formula & method & melting point [K] \\
\hline
POClBr2 & experiment & 304.2 \\
Se (P3221, hexagonal) & experiment & 494 \\
Hg (solid) & experiment & 234.8 \\
PbS (Fm-3m, halite) & experiment & 1390 \\
CuBr & experiment & 750 \\
Mn (Im-3m, δ (bcc)) & experiment & 1518 \\
Al2O3 & experiment & 2321 \\
Mg2SiO4 (forsterite) & experiment & 2170 \\